Reported measurements

Measurements on PbTiO3 (298 K) yield a standard entropy of 112 J/(mol K).
By experiment, one obtains for FeF3 (298 K) a standard entropy of 98 J/(mol K).
Measurements on Be (hcp, 298 K) yield a standard entropy of 9.5 J/(mol K).
Measurements on P (red, 298 K) yield a standard entropy of 23 J/(mol K).
Measurements on Fe (298 K) yield a standard entropy of 28 J/(mol K).
By experiment, one obtains for PbO (powder, yellow, 298.15 K) a standard entropy of 69 J/(mol K).
By experiment, one obtains for Fe3O4 (298 K) a standard entropy of 146 J/(mol K).
Measurements on AlN (P63mc, wurtzite, 298 K) yield a standard entropy of 20 J/(mol K).
Measurements on SbCl3 (298 K) yield a standard entropy of 184 J/(mol K).
By experiment, one obtains for NbB2 (298 K) a standard entropy of 38 J/(mol K).
Measurements on Na2O (298 K) yield a standard entropy of 71 J/(mol K).
By experiment, one obtains for Mg(ClO4)2(H2O)6 (298 K) a standard entropy of 520 J/(mol K).
Measurements on BaO (298 K) yield a standard entropy of 70 J/(mol K).
Measurements on Pb2SiO4 (298 K) yield a standard entropy of 189 J/(mol K).
By experiment, one obtains for Sr (298 K) a standard entropy of 54 J/(mol K).
Measurements on CuSO4 (298 K) yield a standard entropy of 109 J/(mol K).
By experiment, one obtains for Ni (298 K) a standard entropy of 30 J/(mol K).
By experiment, one obtains for Co2P (298 K) a standard entropy of 77 J/(mol K).
Measurements on P4O10 (298 K) yield a standard entropy of 231 J/(mol K).
By experiment, one obtains for CoO (298 K) a standard entropy of 53 J/(mol K).
By experiment, one obtains for Na2O2 (298 K) a standard entropy of 95 J/(mol K).
By experiment, one obtains for VO (298 K) a standard entropy of 39 J/(mol K).
By experiment, one obtains for K2SiF6 (298 K) a standard entropy of 226 J/(mol K).
By experiment, one obtains for TiN (298 K) a standard entropy of 30 J/(mol K).